Table 5. Bandgap of some solids
Material	E_g (eV)
Tl3SbS3	1.8
TlSe	0.74
TlBiS2	0.4
Tl2SiSe3	2.1
Tl4SiS4	2.2
TlFeSe2	0.68
Tl4Sn5S12	1.51
TlS2	1.4
TlInTe2	0.86
AgTlSe2	0.72